Values from experiment

Experiment gives Mn27Si47 (P-4n2, 298 K) a unit cell of a = 5.53 Å.
Experiment gives BaTiO3 (P63/mmc, hexagonal) a unit cell of a = 5.725 Å, c = 13.967 Å.